Reported measurements

K | measured | linear thermal expansion coefficient 83 10⁻⁶/K
Ta8ZrC9 (293 to 1273 K) | measured | linear thermal expansion coefficient 6.7 10⁻⁶/K
Th0.92Ce0.08O2 (ceramic, 293 to 1123 K) | measured | linear thermal expansion coefficient 9.49 10⁻⁶/K
Os (298 K) | measured | linear thermal expansion coefficient 5.04 10⁻⁶/K